composition & method & band gap [eV] \\
\hline
TiO2 (P42/mnm, rutile, 298 K) & experiment & 3.0 \\
Si (amorphous, film, hydrogenated (a-Si:H), 300 K) & experiment & 1.7 \\
ZnTe (F-43m, zincblende, direct, low temperature, transmission and reflectivity) & experiment & 2.4 \\
Pb0.93Sn0.07Se (Fm-3m, NaCl type, 0 K) & experiment & 0.1 \\
NdGaO3 & experiment & 3.8 \\
ZnS (sphalerite, p-type) & experiment & 3.8 \\
Cu2MnGeS4 (orthorhombic) & experiment & 2.2 \\
Si (Varshni fit, extrapolated to 0 K, 0 K) & experiment & 1.2 \\
In0.21Ga0.79As0.06P0.94 (indirect, from Te donor-bound exciton line plus 30 meV, photoluminescence, 2 K) & experiment & 2.3 \\
GaSb (extrapolated to 0 K, Varshni fit, 0 K) & experiment & 0.8 \\
Ga2O3 (C2/m, β, approximate) & experiment & 4.9 \\
GaP (cubic, -43m) & experiment & 2.3 \\
GaP (indirect, X minimum, 300 K) & experiment & 2.3 \\
BN (h-BN, listed as 2D material) & experiment & 5.9 \\
Al0.5Ga0.5As (298 K) & experiment & 1.9 \\
CaTiO3 (perovskite) & experiment & 3.5 \\
Bi12SiO20 (I23, photocurrent excitation, 80 K) & experiment & 3.4 \\
La2O3 (hexagonal) & experiment & 5.8 \\
AgCl (approximate) & experiment & 3.3 \\
Sb2S3 (Pnma) & experiment & 1.9 \\
ZnS (F-43m, zinc blende) & experiment & 3.7 \\
PbSe (0 K) & experiment & 0.1 \\
GaAs (F-43m, zincblende, conduction minimum Γ1, 0 K) & experiment & 1.5 \\
Ga2Se3 (zinc blende) & experiment & 1.9 \\